Measured properties

According to lab measurements, ZrSiO4 (zircon, natural, 1.52 wt% HfO2) has a density of 4.67 g/cm³.

According to lab measurements, CuMn6SiO12 (I41/acd, abswurmbachite) has a density of 4.96 g/cm³.